Ni30Cu20Al50 (polycrystal, β, melt-spun ribbon, 50 g load, 298 K) | measured | Vickers hardness 465 kgf/mm²
TiO2 (tetragonal, typical literature value) | measured | Vickers hardness 1280 kgf/mm²
WC (hexagonal, mean over orientations, strongly anisotropic) | measured | Vickers hardness 1780 kgf/mm²
W (film, electrodeposited coating, 2.15% porosity) | measured | Vickers hardness 487.5 kgf/mm²
NaBrO3 ((111) face) | measured | Vickers hardness 137 kgf/mm²
Fe2B (tetragonal, microhardness) | measured | Vickers hardness 1500 kgf/mm²
W | measured | Vickers hardness 400 kgf/mm²
Pd (polycrystal, 99.9% pure, annealed) | measured | Vickers hardness 40 kgf/mm²
TiC (ceramic, hot-pressed, approximate) | measured | Vickers hardness 3200 kgf/mm²
Mo0.9751Ir0.0249 (77 K) | measured | Vickers hardness 520 kgf/mm²
Al2O3 (ceramic, white cutting-tool ceramic, 1 kg load, 10 s, 473 K) | measured | Vickers hardness 1650 kgf/mm²
TiN (microhardness) | measured | Vickers hardness 2400 kgf/mm²